Experimental results

When AgCl is measured, the melting point is 452 °C.
When Ge (Fd-3m, diamond) is measured, the melting point is 938.4 °C.